Values from experiment

Measurements on CaF2 (Fm-3m, fluorite, at 1 MHz) yield a static permittivity of 6.76.
By experiment, one obtains for Sm0.4Y0.6TiNbO6 (ceramic, microwave frequency) a static permittivity of 20.5.
Measurements on Nb2O5 (film, reactively sputtered, 100-200 nm thick) yield a static permittivity of 38.
Measurements on KTa0.65Nb0.35O3 (film, doped with 6% MgO, thin film) yield a static permittivity of 320.
Measurements on Al2O3 (ceramic, at 1 MHz, 99.5% alumina) yield a static permittivity of 9.7.
By experiment, one obtains for Ca0.3Li0.14Sm0.42TiO3 (ceramic, microwave frequency) a static permittivity of 92.12.
Measurements on C (Fd-3m, diamond, at 500-3000 Hz, 293 K) yield a static permittivity of 5.68.
Measurements on InSb yield a static permittivity of 17.5.
Measurements on LiNbO3 (film, polycrystalline, random orientation, RF magnetron sputtered on p-Si) yield a static permittivity of 28.
Measurements on Zn1.2Ti0.16Zr0.04Fe1.6O4 (α) yield a static permittivity of 40.
By experiment, one obtains for SbSI (approximate, 1-100 kHz, in the basal plane, 298 K) a static permittivity of 25.
By experiment, one obtains for Al2O3 (film, solution-processed at 200 C) a static permittivity of 5.8.
By experiment, one obtains for H2O (ice, at 60 Hz, approximate) a static permittivity of 86.4.
By experiment, one obtains for CaNb2O6 (ceramic, microwave frequency (GHz)) a static permittivity of 18.8.
Measurements on Tm2O3 (cubic, bulk value) yield a static permittivity of 12.6.
By experiment, one obtains for Gd2O3 (bixbyite) a static permittivity of 11.
Measurements on BeO (ceramic, 98% purity) yield a static permittivity of 6.3.
By experiment, one obtains for Ba5LaTi2Nb3O18 (ceramic, at microwave frequencies) a static permittivity of 57.3.
Measurements on AlN (wurtzite, along c) yield a static permittivity of 9.32.
By experiment, one obtains for CuInSe2 (low frequency) a static permittivity of 13.6.
Measurements on K0.5Na0.5NbO3 (ceramic, orthorhombic, at 100 kHz, sintered at 1080 C) yield a static permittivity of 309.
Measurements on SrTiO3 (film, 40 nm MOCVD film on Pt/TaOx/Si, at 10 kHz) yield a static permittivity of 140.
By experiment, one obtains for Ba2NaNb5O15 (orthorhombic, clamped, along b) a static permittivity of 227.
Measurements on SrO (ceramic, at 1 MHz) yield a static permittivity of 13.3.
By experiment, one obtains for CuBr a static permittivity of 9.9.
By experiment, one obtains for PbZr0.9Ti0.1O3 (film, RF magnetron sputtered film) a static permittivity of 350.
Measurements on SbSI (288 K) yield a static permittivity of 3000.
Measurements on Ba0.9Ca0.1Ti0.85Zr0.15O3 (ceramic) yield a static permittivity of 4000.
By experiment, one obtains for Ge (approximate) a static permittivity of 16.
Measurements on CuCl (clamped) yield a static permittivity of 7.5.
Measurements on KAl2(AlSi3O10)(OH)2 (muscovite, at 60 Hz) yield a static permittivity of 6.5.
Measurements on BN (along c) yield a static permittivity of 3.4.